ZnSnO₃ is a wide-gap material with a forbidden gap of 3.5 eV. The forbidden gap in ZnAs₂ amounts to approximately 0.92 eV.